Laboratory data

Ge (400 K) | measured | thermal conductivity 43.2 W/(m K)
MnAs (298 K) | measured | thermal conductivity 2 W/(m K)
Sr3Y(BO3)3 (Yb-doped laser crystal) | measured | thermal conductivity 1.8 W/(m K)
Ni (Fm-3m, fcc, 293 K) | measured | thermal conductivity 82.8 W/(m K)
H2O (ice, frozen, guide value) | measured | thermal conductivity 2.22 W/(m K)
Fe (Armco iron, 273 K) | measured | thermal conductivity 87.9 W/(m K)
ZrN | measured | thermal conductivity 20.5 W/(m K)
Pd0.503Ag0.497 | measured | thermal conductivity 25 W/(m K)
SiO2 (amorphous, vitreous silica, clear transparent, best literature values, 200 K) | measured | thermal conductivity 1.13 W/(m K)
Mg3Sb2 (lattice part, p-type, approximate, 300 K) | measured | thermal conductivity 1.4 W/(m K)
Cd (in the basal plane, 298 K) | measured | thermal conductivity 105 W/(m K)
Be3Al2Si6O18 (P6/mcc, beryl, natural aquamarine, along a, 422 K) | measured | thermal conductivity 4.36 W/(m K)
V | measured | thermal conductivity 26.9 W/(m K)
CsI | measured | thermal conductivity 1 W/(m K)
LiF (isotopically mixed, 50.1% 6Li, 80 K) | measured | thermal conductivity 115 W/(m K)
CaF2 | measured | thermal conductivity 9 W/(m K)
CoSb3 (300 K) | measured | thermal conductivity 9 W/(m K)
Cu (rounded value) | measured | thermal conductivity 380 W/(m K)
W (273 to 373 K) | measured | thermal conductivity 166.1 W/(m K)
SiO2 (α-quartz, along c, 500 K) | measured | thermal conductivity 6 W/(m K)
Ag (>99.98% pure, 573 K) | measured | thermal conductivity 407.05 W/(m K)
MnSi1.7 (lattice part, 300 K) | measured | thermal conductivity 2.9 W/(m K)
Cd (hcp, 300 K) | measured | thermal conductivity 97 W/(m K)
Gd9.33(SiO4)6O2 (ceramic, oxyapatite, 1273 K) | measured | thermal conductivity 1.1 W/(m K)
Fe (pure, 299 K) | measured | thermal conductivity 74 W/(m K)
Cd (293 K) | measured | thermal conductivity 93.47 W/(m K)
MgAl2O4 (spinel, 1273 K) | measured | thermal conductivity 5.8 W/(m K)
BeO (P63mc, ceramic, wurtzite, purity and density above 99%, 298 K) | measured | thermal conductivity 310 W/(m K)
Y2O3 (ceramic, 200 K) | measured | thermal conductivity 21 W/(m K)
Th (200 K) | measured | thermal conductivity 55 W/(m K)
Co (1100 K) | measured | thermal conductivity 51 W/(m K)
C (diamond, type II, insulating, 100 K) | measured | thermal conductivity 10000 W/(m K)